Na4MgSi2Se6 exhibits a gap of 2.85 eV. For Er2Fe3Si5, the gap is zero. TaGe1.5Si0.5 is a metallic conductor, and has no gap. Ce6Si4S17 ($E_g$ = 2.56 eV) is a semiconductor. $E_g$(SrMg3SiN4) = 3.9 eV. U3Si2 has a gap of 0 eV. It is a metal.